When Mg0.5Mn0.5Fe2O4 (Fd-3m, spinel) is measured, the unit cell is a = 8.455 Å.

Researchers measured RbInP2O7 (NaFeP2O7 (I) type) and found that its unit cell is a = 7.539 Å, b = 10.402 Å, c = 8.482 Å.

Researchers measured Na4Al3Si9O24Cl (marialite, tetragonal) and found that its unit cell is a = 12.064 Å, c = 7.514 Å.

Researchers measured Cr2(OH)(NH3)10Cl5(H2O)2 and found that its unit cell is a = 23.656 Å, b = 7.36 Å, c = 16.718 Å.

When NiSi (η, B31) is measured, the unit cell is a = 5.18 Å, b = 5.62 Å, c = 3.34 Å.

Researchers measured BN (hexagonal) and found that its unit cell is a = 2.504 Å, c = 6.661 Å.

When CoF2 (P42/mnm, rutile) is measured, the unit cell is a = 4.69 Å, c = 3.19 Å.

Researchers measured NH4Cl (CsCl type, 291 K) and found that its unit cell is a = 3.868 Å.

When CsPbIBr2 (δ (non-perovskite), 298 K) is measured, the unit cell is a = 4.797 Å, b = 9.982 Å, c = 17.184 Å.

Researchers measured PuGe2 (I41/amd, ThSi2 type, Ge-rich) and found that its unit cell is a = 4.102 Å, c = 13.81 Å.

When Sr2CuTaO5.48 (Pm-3m) is measured, the unit cell is a = 3.978 Å.

Researchers measured Te (A8) and found that its unit cell is a = 4.45 Å, c = 5.88 Å.

When WC0.415 (P-31m, ε-W2C, trigonal, composition from chemical analysis) is measured, the unit cell is a = 5.182 Å, c = 4.72 Å.

When HoK(PO3)4 (type III) is measured, the unit cell is c = 7.24 Å.

When YBa2Cu3O6.25 (powder, tetragonal) is measured, the unit cell is a = 3.856 Å, c = 11.785 Å.

When ZrZn6 (tetragonal) is measured, the unit cell is a = 12.7 Å, c = 8.68 Å.

Researchers measured BiSCl (orthorhombic, paraelectric) and found that its unit cell is a = 7.751 Å, b = 9.992 Å, c = 3.995 Å.

When Ca6La4(SiO4)4(PO4)2O (P63/m, apatite) is measured, the unit cell is a = 9.584 Å, c = 7.044 Å.

Researchers measured ZnLi(PO3)3 and found that its unit cell is a = 8.32 Å, b = 8.517 Å, c = 8.623 Å.

Researchers measured Cu (copper phase in Cu-B alloy, boron-saturated) and found that its unit cell is a = 3.614 Å.

When Ca4Fe19O32 (orthorhombically deformed spinel) is measured, the unit cell is a = 8.59 Å, b = 25.08 Å, c = 9.78 Å.

Researchers measured Pd17Se15 (Pm-3m, palladseite) and found that its unit cell is a = 10.635 Å.

Researchers measured FeSn(OH)6 (Pn-3m, natanite) and found that its unit cell is a = 7.69 Å.

When PaF4 (ZrF4 type) is measured, the unit cell is a = 12.86 Å, b = 10.88 Å, c = 8.54 Å.

When FeNb3Se10 is measured, the unit cell is b = 3.482 Å.

When YbMnO3 (orthorhombic perovskite (high-pressure phase), quenched from high pressure) is measured, the unit cell is b = 5.81 Å.

When CaGa2As2 (trigonal, 200 K) is measured, the unit cell is a = 3.991 Å, c = 24.82 Å.

Researchers measured BiLi (P4/mmm, α, L1_0 (AuCu type)) and found that its unit cell is a = 4.75 Å, c = 4.25 Å.

Researchers measured GdCl3(H2O)6 (monoclinic, P2/n setting) and found that its unit cell is a = 9.651 Å, b = 6.525 Å, c = 7.923 Å.

Researchers measured SrIr4Sb11Sn (Im-3, filled skutterudite) and found that its unit cell is a = 9.252 Å.

Researchers measured Al4C3 (R-3m, D7_1) and found that its unit cell is a = 3.32 Å, c = 24.95 Å.

Researchers measured Fe2N (hexagonal) and found that its unit cell is a = 4.787 Å, c = 4.418 Å.